NaClO4(H2O)1 (hexagonal) was studied experimentally, and its density equals 2 g/cm³.
As measured, P4O10 (hexagonal (H form)) is found to have a density of 2.3 g/cm³.